Reported measurements

Researchers measured Dy0.2Ho0.8Al2 (in a field of 19 kOe) and found that its Curie temperature is 47 K. When Ni53.96Mn21.86Ga24.18 (powder, on cooling, after ordering anneal) is measured, the Curie temperature is 333.6 K. When Sr4Ru3O10 (Ruddlesden-Popper n=3) is measured, the Curie temperature is 104 K. When PrMn2Ge2 is measured, the Curie temperature is 329 K. Researchers measured CoCr2O4 (spinel) and found that its Curie temperature is 93 K. Researchers measured CrI3 (monolayer, mechanically exfoliated) and found that its Curie temperature is 45 K. Researchers measured MnCo0.98Zr0.02Ge (Pnma, orthorhombic TiNiSi-type, on heating, 100 Oe; coincides with first-order structural transition) and found that its Curie temperature is 274 K. Researchers measured Ni0.99Fe0.01 and found that its Curie temperature is 643 K. When ZrFe2 (Fd-3m, MgCu2 type) is measured, the Curie temperature is 633 K. When Mn0.040Ga0.960As (film) is measured, the Curie temperature is 62 K. Researchers measured SrFe9Cr3O19 and found that its Curie temperature is 550 K. When Gd (approximate, near 295 K) is measured, the Curie temperature is 295 K.